Reported measurements

By experiment, one obtains for As (α, nearly isotropic, 270 K) a Grüneisen parameter of 1.5.
By experiment, one obtains for Si (Fd-3m, diamond) a Grüneisen parameter of 0.44.
Measurements on Pd (298 K) yield a Grüneisen parameter of 2.3.
By experiment, one obtains for Be a Grüneisen parameter of 1.2.
Measurements on C (diamond, 298 K) yield a Grüneisen parameter of 0.86.
By experiment, one obtains for Th (from cV/beta extrapolated to 0 K) a Grüneisen parameter of 1.3.
Measurements on Al (heat capacity taken from Debye model, 298 K) yield a Grüneisen parameter of 2.41.
Measurements on Al yield a Grüneisen parameter of 1.97.
By experiment, one obtains for Ni (fcc) a Grüneisen parameter of 1.88.
By experiment, one obtains for Ag (298 K) a Grüneisen parameter of 2.46.
Measurements on Tm2O3 (Ia-3, polycrystal, Mn2O3 type, 96% dense, 293 K) yield a Grüneisen parameter of 1.002.
By experiment, one obtains for Au (fcc, 298 K) a Grüneisen parameter of 2.95.
Measurements on Pt (Fm-3m, fcc) yield a Grüneisen parameter of 2.56.
Measurements on Na yield a Grüneisen parameter of 1.21.
By experiment, one obtains for Ag a Grüneisen parameter of 2.38.
Measurements on Kr (solid, 66 K) yield a Grüneisen parameter of 2.84.
By experiment, one obtains for Fe (173 K) a Grüneisen parameter of 2.1.
Measurements on U yield a Grüneisen parameter of 1.83.
Measurements on NaCl yield a Grüneisen parameter of 1.58.
By experiment, one obtains for Ar (Fm-3m, fcc, low-temperature limit) a Grüneisen parameter of 2.7.
By experiment, one obtains for Mo a Grüneisen parameter of 1.52.
Measurements on MgCO3 (R-3c, magnesite, 298 K) yield a Grüneisen parameter of 1.32.
By experiment, one obtains for ZnF2 (P42/mnm, rutile, thermodynamic, from Hill average bulk modulus, 296 K) a Grüneisen parameter of 0.969.
By experiment, one obtains for As (298 K) a Grüneisen parameter of 1.44.